KH2PO4 (I-42d, for K-O) by measurement -> bond length 2.82 Å